Measured properties

formula	density (experimental) [g/cm³]
SbBi2 (specific gravity of Bi-Sb alloy, 287.15 K)	8.886
CaB6	2.44
Al2O3 (Fd-3m, γ, cubic defect spinel)	3.65
Nd (P63/mmc, hcp)	6.9
Mn3Al2Si3O12 (spessartite, 298 K)	4.19
LiI (Eu-activated, 298 K)	4.08
Mn0.76Fe0.24Al(PO4)(OH)2(H2O) (eosphorite, natural crystal, minor Ca and Na)	3.134
La6CoGe2S14 (hexagonal)	4.607
Mg3(PO4)2 (farringtonite, calculated crystallographic density)	2.76
ZnSb	6.383
Ti (P63/mmc, hexagonal (α), 293 K)	4.469
PbSnF4 (P4/nmm, tetragonal)	6.57
MgAlBO4 (Pnma, sinhalite)	3.5
TiO2 (Pbcn, columbite TiO2-II)	4.33
TaC (cubic, theoretical density)	14.5
ZnCO3 (smithsonite)	4.4343